Experimental results

According to lab measurements, Cu (polycrystal, electrodeposited, sulfate bath without additives) has a density of 8.926 g/cm³.
In the laboratory, C (P63/mmc, graphite-2H) shows a density of 2.245 g/cm³.
According to lab measurements, BaMg2Fe16O27 (W-type hexaferrite) has a density of 5.1 g/cm³.
In the laboratory, Rb (291 K) shows a density of 1.518 g/cm³.